Measured properties

Gd (along c, 600 K) was studied experimentally, and its linear thermal expansion coefficient equals 12 10⁻⁶/K.

Pu (Fm-3m, δ, fcc, 590 to 726 K) was studied experimentally, and its linear thermal expansion coefficient equals -10 10⁻⁶/K.

Al2O3 (approximate value) was studied experimentally, and its linear thermal expansion coefficient equals 9 10⁻⁶/K.

Al2O3 (ceramic, 99.5% pure, density 3.90 g/cm3, 298 to 1073 K) was studied experimentally, and its linear thermal expansion coefficient equals 7.9 10⁻⁶/K.

Cu0.66Zn0.34 (brass, nominal 65%Cu-35%Zn taken as weight percent, 293 K) was studied experimentally, and its linear thermal expansion coefficient equals 19 10⁻⁶/K.

La9.67Si5.5Al0.5O26.25 (P63/m, ceramic, apatite, 93.8% dense, 373 to 1273 K) was studied experimentally, and its linear thermal expansion coefficient equals 9.4 10⁻⁶/K.

As measured, SiC (ceramic, hot-pressed with BeO addition, density 3.2 g/cm3, 298 to 673 K) is found to have a linear thermal expansion coefficient of 3.7 10⁻⁶/K.

HgCl (along a, 200 K) was studied experimentally, and its linear thermal expansion coefficient equals 43 10⁻⁶/K.

As measured, ZrSi2 (orthorhombic, 273 to 1273 K) is found to have a linear thermal expansion coefficient of 8.7 10⁻⁶/K.

CaLa2S4 (293 to 673 K) was studied experimentally, and its linear thermal expansion coefficient equals 15 10⁻⁶/K.

As measured, Mg (500 K) is found to have a linear thermal expansion coefficient of 29 10⁻⁶/K.

As measured, WSi2 (I4/mmm, C11b) is found to have a linear thermal expansion coefficient of 8.3 10⁻⁶/K.

CeO2 (ceramic, technical insulator ceramic) was studied experimentally, and its linear thermal expansion coefficient equals 10 10⁻⁶/K.

Cr2O3 (R-3c, corundum, along c, 298 to 1343 K) was studied experimentally, and its linear thermal expansion coefficient equals 6.4 10⁻⁶/K.